{"formula": "Ba2SiSe4 (monoclinic, calculated from X-ray cell)", "source": "measured", "density [g/cm³]": 4.9}
{"formula": "Cu3AsS4 (orthorhombic)", "source": "measured", "density [g/cm³]": 4.37}
{"formula": "NiFe2O4", "source": "measured", "density [g/cm³]": 5.37}
{"formula": "Na2SO4(H2O)10 (288 to 298 K)", "source": "measured", "density [g/cm³]": 1.46}
{"formula": "Sb", "source": "measured", "density [g/cm³]": 6.688}
{"formula": "Al2O3 (R-3c, corundum, ruby, Cr-doped)", "source": "measured", "density [g/cm³]": 4}
{"formula": "Ti2TlC (211 MAX phase, theoretical density from lattice parameters)", "source": "measured", "density [g/cm³]": 8.63}
{"formula": "Cs2Ge4Se10 (monoclinic, calculated from X-ray cell)", "source": "measured", "density [g/cm³]": 4.471}